Laboratory data

Measurements on Ag (fcc, approximate) yield a stacking-fault energy of 0.022 J/m².
By experiment, one obtains for Al (ccp) a stacking-fault energy of 0.135 J/m².
By experiment, one obtains for Ag (fcc, approximate value) a stacking-fault energy of 0.016 J/m².
By experiment, one obtains for Al (approximate value) a stacking-fault energy of 0.166 J/m².
By experiment, one obtains for Al (Fm-3m, fcc, intrinsic) a stacking-fault energy of 0.166 J/m².
Measurements on Al2O3 ((11-20) face, sapphire, fault vector 1/3<10-10>) yield a stacking-fault energy of 0.3 J/m².